Values from experiment

composition	bulk modulus (experimental) [GPa]
HgAl2Se4 (I-4, defect chalcopyrite, second-order Birch-Murnaghan fit)	66
MgO (isothermal, 298 K)	162.2
C70 (monoclinic, 236 K)	10.1
Ag0.9683Sn0.0317 (from (C11+2C12)/3)	101.8
Ge2Sb2Te5 (trigonal, Birch-Murnaghan fit, K' fixed at 4, 298 K)	44
Co (polycrystal, hcp)	190
KCl (adiabatic, 298 K)	18.26
La (polycrystal, 300 K)	28.4
SrTiO3 (cubic perovskite)	173.3
Zn (hexagonal, Reuss value from single-crystal elastic constants, 295 K)	61.6
Hf3N4 (cubic)	227
BaF2 (P63/mmc, Ni2In type)	67
MgSiO3 (perovskite)	254
Yb (Fm-3m, fcc)	13.27
Yb (298 K)	13.3
MnO (manganosite, periclase group, adiabatic, from compression data, Birch-Murnaghan fit)	142
CsBr (Pm-3m, CsCl type)	15.5
Ca (Fm-3m, fcc)	18.3
C (amorphous, film, ta-C, 88% sp3, hydrogen-free)	334
Mg1.68Fe0.32SiO4 (wadsleyite (β))	164
Ru (Reuss value from single-crystal elastic constants, 73 K)	314.7
Sr60Mg18Zn22 (amorphous)	14.6
Xe (solid, isothermal, 159 K)	1.48
Na (isothermal, 298 K)	6.4